Values from experiment

[measured] BeO (hexagonal, along a): linear thermal expansion coefficient = 5.6 10⁻⁶/K
[measured] Np (averaged over directions, 700 K): linear thermal expansion coefficient = 43 10⁻⁶/K
[measured] U (polycrystal, α, orthorhombic, 295 K): linear thermal expansion coefficient = 13 10⁻⁶/K
[measured] Cu3BiO2(SeO3)2Cl (francisite, along a): linear thermal expansion coefficient = 9 10⁻⁶/K
[measured] (ZrO2)0.97(Y2O3)0.03 (polycrystal, tetragonal, 298 to 1073 K): linear thermal expansion coefficient = 11 10⁻⁶/K
[measured] NaClO3 (305 K): linear thermal expansion coefficient = 41 10⁻⁶/K
[measured] Cd (hcp, along c, 273 to 373 K): linear thermal expansion coefficient = 49 10⁻⁶/K
[measured] Mo (Im-3m, bcc, 293 to 1255 K): linear thermal expansion coefficient = 5.8 10⁻⁶/K
[measured] W (300 K): linear thermal expansion coefficient = 4.3 10⁻⁶/K
[measured] Mo (Im-3m, bcc, 273 to 373 K): linear thermal expansion coefficient = 4.8 10⁻⁶/K
[measured] GaSb (F-43m, zincblende, 300 K): linear thermal expansion coefficient = 6 10⁻⁶/K
[measured] BaZr0.95Y0.05O3 (ceramic, cubic perovskite, wet air, oxygen-deficient (3-delta), 373 to 1073 K): linear thermal expansion coefficient = 8.8 10⁻⁶/K
[measured] Ce (298 K): linear thermal expansion coefficient = 6.3 10⁻⁶/K
[measured] Pu (γ, face-centred orthorhombic, average): linear thermal expansion coefficient = 36 10⁻⁶/K
[measured] V (Im-3m, bcc, 273 to 373 K): linear thermal expansion coefficient = 7.7 10⁻⁶/K
[measured] Si3N4 (ceramic, hot-pressed, typical commercial, 293 to 1273 K): linear thermal expansion coefficient = 3.3 10⁻⁶/K
[measured] RuO2 (tetragonal, along c, 298 K): linear thermal expansion coefficient = -1.4 10⁻⁶/K
[measured] Ti (P63/mmc, α, mean from 293 K, 293 to 473 K): linear thermal expansion coefficient = 9.4 10⁻⁶/K
[measured] KMg3(AlSi3O10)(OH)2 (phlogopite, natural mica, in the basal plane, 293 to 473 K): linear thermal expansion coefficient = 14 10⁻⁶/K
[measured] YbB6 (true coefficient, from linear fit in T over 273-973 K, 973 K): linear thermal expansion coefficient = 8.1 10⁻⁶/K
[measured] Al2O3 (R-3c, ruby, doped with 0.05% Cr, in the basal plane, 298 K): linear thermal expansion coefficient = 5 10⁻⁶/K
[measured] Tl (293 K): linear thermal expansion coefficient = 29 10⁻⁶/K
[measured] Os (hcp): linear thermal expansion coefficient = 4.6 10⁻⁶/K
[measured] Zn (approximate, in the basal plane, 298 K): linear thermal expansion coefficient = 13 10⁻⁶/K